Laboratory data

## Li5GeAs3
Measured results
density: 3.27 g/cm³

## GaP (polycrystal)
Measured results
density: 4.125 g/cm³

## KMg3AlSi3O10(OH)2 (phlogopite)
Measured results
density: 2.784 g/cm³

## Hf3Si2 (P4/mbm, U3Si2 type)
Measured results
density: 10.92 g/cm³

## Cd
Measured results
density: 8.68 g/cm³

## Be3N2 (α, cubic, theoretical)
Measured results
density: 2.71 g/cm³

## MgNb14O35F2 (C2/m)
Measured results
density: 4.45 g/cm³

## Zr (P63/mmc, hcp, 293 K)
Measured results
density: 6.53 g/cm³

## EuCl3(H2O)6
Measured results
density: 2.423 g/cm³

## Ca (cubic)
Measured results
density: 1.54 g/cm³

## Co (P63/mmc, hexagonal)
Measured results
density: 8.87 g/cm³

## S (S20)
Measured results
density: 2.016 g/cm³

## W
Measured results
density: 19.129 g/cm³

## W (filament, average specific gravity)
Measured results
density: 19.3 g/cm³

## Ti2O3 (rhombohedral)
Measured results
density: 4.6 g/cm³

## ZnS (P63mc, 6H)
Measured results
density: 4.099 g/cm³

## Mg3Si2O5(OH)4 (clinochrysotile)
Measured results
density: 2.53 g/cm³

## Bi0.85Dy0.15FeO3 (ceramic, X-ray density, nominal composition, minor impurity phases present)
Measured results
density: 8.26 g/cm³

## MnO(OH) (manganite, from specific gravity)
Measured results
density: 4.33 g/cm³

## Tl4SnSe3 (tetragonal, calculated from lattice parameters)
Measured results
density: 8.43 g/cm³

## PbAl2(CO3)2(OH)4(H2O)2 (dundasite, given as specific gravity)
Measured results
density: 3.25 g/cm³

## CdS
Measured results
density: 4.9 g/cm³

## Na2HPO4(H2O)7 (298 K)
Measured results
density: 1.679 g/cm³

## Lu3Al5O12 (Pr-doped)
Measured results
density: 6.67 g/cm³